Reported measurements

Measurements on AlAs (F-43m, zincblende, indirect) yield a band gap of 2.2 eV.

By experiment, one obtains for AlAs (F-43m, sphalerite, 298 K) a band gap of 2.16 eV.

Measurements on Cu5FeS4 (bornite, p-type) yield a band gap of 0.82 eV.

Measurements on InSb (direct (Γ), extrapolated to 0 K, 0 K) yield a band gap of 0.23 eV.

By experiment, one obtains for ZnO (direct, bulk) a band gap of 3.27 eV.

Measurements on LiLa3SnS7 (hexagonal) yield a band gap of 2.4 eV.

By experiment, one obtains for PbSe (Fm-3m, rocksalt, at L point, 298 K) a band gap of 0.26 eV.

Measurements on NaCl (approximate, optical absorption) yield a band gap of 9.0 eV.

Measurements on KCl (77 K) yield a band gap of 8.5 eV.

By experiment, one obtains for ZnTe (F-43m, zinc blende) a band gap of 2.25 eV.

Measurements on CdSnP2 (chalcopyrite, direct, lowest interband transition A) yield a band gap of 1.17 eV.

Measurements on Ta2O5 (film, as-deposited ALD film on (100) Si, photoconductivity threshold, 298 K) yield a band gap of 4.4 eV.